{"formula": "CuFe2S3 (at 540 nm, cubanite, maximum)", "source": "experimental", "reflectance [%]": 41}
{"formula": "BaTiO3 (polycrystal, at 8e+06 nm)", "source": "experimental", "reflectance [%]": 82.9}
{"formula": "Au (at 700 nm, thick layer)", "source": "experimental", "reflectance [%]": 92}
{"formula": "Fe (at 800 nm)", "source": "experimental", "reflectance [%]": 63.6}
{"formula": "Ag (at 650 nm, solid piece)", "source": "experimental", "reflectance [%]": 95.6}
{"formula": "Pb5Sb4S11 (P21/c, at 640 nm, boulangerite, R2, polarised)", "source": "experimental", "reflectance [%]": 39.1}
{"formula": "Ti (at 5000 nm)", "source": "experimental", "reflectance [%]": 87.4}
{"formula": "FeSb2S4 (at 546 nm, berthierite, R1, lower-reflectance polarisation, in air)", "source": "experimental", "reflectance [%]": 30.3}
{"formula": "AuAgTe4 (P2/c, at 650 nm, sylvanite, in air, maximum reflectance Rg, greatest principal value)", "source": "experimental", "reflectance [%]": 57.2}
{"formula": "PbBi4S7 (bonchevite, visible)", "source": "experimental", "reflectance [%]": 46.6}
{"formula": "Cu4Fe5S8 (at 400 nm, haycockite, R1, polished section)", "source": "experimental", "reflectance [%]": 13.9}
{"formula": "Au2Bi (Fd-3m, at 700 nm, maldonite)", "source": "experimental", "reflectance [%]": 58.6}